Measured properties

[measured] SiO2 (quartz, natural face, 10 um indent diagonal): Vickers hardness = 1120 kgf/mm²
[measured] Ta (polycrystal, nanocrystalline, 170 nm grains, hot-pressed mechanically milled powder): Vickers hardness = 584 kgf/mm²
[measured] AsS (realgar, natural mineral, 100 g load): Vickers hardness = 56 kgf/mm²
[measured] CoCrFeNiAl0.3Cu0.7Si0.1B0.3 (film, fcc, laser-clad coating, 0.5 kgf load, dendritic segregation): Vickers hardness = 342 kgf/mm²
[measured] PbAgAsS3 (P21/c, marrite): Vickers hardness = 168 kgf/mm²
[measured] TiN (film, HV10, dense film sputtered at -100 V bias): Vickers hardness = 2470 kgf/mm²
[measured] Fe2O3 (R-3c, hematite, natural mineral, load-independent corrected value): Vickers hardness = 700 kgf/mm²
[measured] Ta: Vickers hardness = 90 kgf/mm²
[measured] FeOOH (lepidocrocite, 100 g load, average, natural mineral): Vickers hardness = 402 kgf/mm²
[measured] Eu (polycrystal, approximate, evaluated value, 298 K): Vickers hardness = 20 kgf/mm²
[measured] Ag3AuSe2 (I4132, fischesserite, 50 g load): Vickers hardness = 32.7 kgf/mm²
[measured] Lu (P63/mmc, hcp): Vickers hardness = 77 kgf/mm²
[measured] Ti75Co20B5 (amorphous, melt-quenched amorphous alloy): Vickers hardness = 470 kgf/mm²
[measured] C (Fd-3m, diamond): Vickers hardness = 8400 kgf/mm²
[measured] Ta (polycrystal, arc-melted ingot, as cast, 293 K): Vickers hardness = 89 kgf/mm²
[measured] TiSi2 (orthorhombic): Vickers hardness = 892 kgf/mm²